Measured properties

TbBr3 (R-3, FeCl3 type) | lab-measured | melting point 830 °C